Experimental results

As measured, Ba2NaNb5O15 (at 630 nm, along a, 298 K) is found to have a refractive index of 2.3.

As measured, Mn (at 756 nm) is found to have a refractive index of 2.7.